Measured properties

Researchers measured TbGa2 (P6/mmm, AlB2 type) and found that its magnetic order is antiferromagnetic. When Fe3O4 (magnetite (inverse spinel)) is measured, the magnetic order is ferrimagnetic. Researchers measured Ni50Mn33.8In16.2 (Fm-3m, L2_1) and found that its magnetic order is ferromagnetic. When Ni2FeGa (Heusler) is measured, the magnetic order is ferromagnetic. When BaFe12O19 (magnetoplumbite) is measured, the magnetic order is ferrimagnetic. When HoSb is measured, the magnetic order is antiferromagnetic. When CaFe0.8Mg0.2Si2O6 (hedenbergite, natural Mg-substituted sample) is measured, the magnetic order is antiferromagnetic. When FeRh (zero field, 4.2 K) is measured, the magnetic order is antiferromagnetic. Researchers measured GdNi2B2C and found that its magnetic order is antiferromagnetic. When HoRh4B4 (tetragonal, moments along c) is measured, the magnetic order is ferromagnetic. When YBaFe2O5 is measured, the magnetic order is antiferromagnetic. Researchers measured PrNi4B and found that its magnetic order is ferromagnetic.